Experimental results

Experiment gives Mo (cubic, 0 K) a transverse speed of sound of 3.569 km/s.
Experiment gives Pb5(SiO4)(VO4)2 (hexagonal, Hill average of single-crystal stiffnesses, 298 K) a transverse speed of sound of 1.826 km/s.